Measured properties

[experimental] Bi (rhombohedral, in the basal plane, 298 K): resistivity = 100 μΩ cm
[experimental] K (293 K): resistivity = 7.61 μΩ cm
[experimental] Mn (α-Mn, 293.15 K): resistivity = 144 μΩ cm
[experimental] Au (conductivity, 298 K): resistivity = 2.44 μΩ cm
[experimental] MoSi2 (I4/mmm, tetragonal, 295 K): resistivity = 21.5 μΩ cm
[experimental] Co (P63/mmc, hcp, 295 K): resistivity = 5.81 μΩ cm
[experimental] SrCrO3 (film, conductivity, x = 1 end member of Sr-doped LaCrO3): resistivity = 1390 μΩ cm
[experimental] Zr (maximum, near allotropic transition, 1150 K): resistivity = 144 μΩ cm
[experimental] Cu0.977Al0.023 (1 wt% Al, 300 K): resistivity = 4.65 μΩ cm
[experimental] Rb2Pt(CN)4(FHF)0.40 (I4/mcm, conductivity along Pt chain, 298 K): resistivity = 434.8 μΩ cm
[experimental] La: resistivity = 56 μΩ cm
[experimental] Mn (293 K): resistivity = 150 μΩ cm
[experimental] Cu0.683Ni0.317 (polycrystal, 350 K): resistivity = 36.85 μΩ cm
[experimental] Au (1123 K): resistivity = 10.5 μΩ cm
[experimental] La: resistivity = 64 μΩ cm
[experimental] Mn4N (film, 10 nm epitaxial film on SrTiO3, in the basal plane): resistivity = 178 μΩ cm
[experimental] TiB2: resistivity = 6 μΩ cm
[experimental] In (bulk metal, 293 K): resistivity = 8 μΩ cm
[experimental] Cu (78.2 K): resistivity = 0.204 μΩ cm
[experimental] Fe (298 K): resistivity = 9.2 μΩ cm
[experimental] Sn (tetragonal, in the basal plane, 298 K): resistivity = 9.05 μΩ cm
[experimental] Ir (near room temperature, 298 K): resistivity = 5.3 μΩ cm
[experimental] Zr0.5Nb0.5C (before irradiation): resistivity = 68 μΩ cm
[experimental] Re (P63/mmc, hcp, 295 K): resistivity = 18.9 μΩ cm
[experimental] Au (conductivity, 273 K): resistivity = 2.04 μΩ cm
[experimental] Hf (293 K): resistivity = 32.2 μΩ cm
[experimental] Rb (ideal part, residual resistivity excluded, 273 K): resistivity = 11.6 μΩ cm
[experimental] Cu0.55Ni0.45 (293 K): resistivity = 49 μΩ cm
[experimental] Zr (P63/mmc, hcp, 293 K): resistivity = 40 μΩ cm
[experimental] Os (soft, 293 K): resistivity = 9.52 μΩ cm
[experimental] TiC (ceramic, sample density 4.77 g/cm3, 19.3 wt% C, 294 K): resistivity = 47.4 μΩ cm
[experimental] Ni (pure, annealed, 293 K): resistivity = 6.844 μΩ cm